Experimental results

| formula | volume thermal expansion coefficient [10⁻⁶/K], measured |
|---|---|
| BaCO3 (hexagonal, 1093 to 1233 K) | 93 |
| Ni (373 K) | 38.2 |
| NaCl (mean over range printed as 0-79 C) | 110 |
| H2O (ice, solid (ice), 73 K) | 1.8 |
| K (273 to 323 K) | 250 |
| SrF2 | 60 |
| Mg3Al2(SiO4)3 (Ia-3d, pyrope garnet, from polynomial fit to volume data, 25-800 °C, 273 K) | 26 |
| Pb (three times linear coefficient) | 87 |
| HfMo2O8 (trigonal, 298 to 473 K) | 83.3 |
| Bi2Se3 (solid, mean from room temperature to melting point) | 42 |
| RbBr (Fm-3m, rock salt, 295 K) | 116.75 |
| U (Im-3m, γ, bcc, 1045 to 1173 K) | 65.8 |
| PbSe | 63 |
| PtS2 (P-3m1, powder, Cd(OH)2 type, 293 to 523 K) | 40 |
| (NH4)3PO4 (78 to 195 K) | 220 |
| Na0.59K0.41AlSiO4 (nepheline, 673 K) | 51 |
| LiBr (mean over range, 89 to 194 K) | 118 |
| CsBr | 138 |
| TlCl (Pm-3m, CsCl type (B2), 293 to 423 K) | 168 |
| MgCO3 (magnesite, 298 K) | 33.8 |
| ZrW2O8 (P212121, orthorhombic, approximate, below 150 K) | -5 |
| NiO (298 K) | 33 |
| Ca2MgSi2O7 (akermanite, 673 K) | 30 |
| NdBa2Cu3O6.75 (powder, 93 to 173 K) | 19 |
| Na0.05Ca0.95Al1.95Si2.05O8 (plagioclase, 1073 K) | 20 |
| C60O (fcc, average above the 278 K transition) | 109 |
| K0.7Na0.3AlSi3O8 (hollandite-II, P-V-T fit extrapolated to zero pressure, V0=239.4 A3 fixed, 300 to 1700 K) | 32 |
| KI (Fm-3m, rock salt, 298 K) | 126 |
| KNO3 (293 K) | 190 |
| Sn (298 K) | 60 |
| CaF2 (fluorite, 295.5 K) | 56.25 |
| CO2 (Pa-3, 80 K) | 400 |